composition	shear modulus (experimental) [GPa]
Fe2O3 (R-3c, polycrystal, hematite, polycrystalline average, 298 K)	91
Ni (120 K)	91.8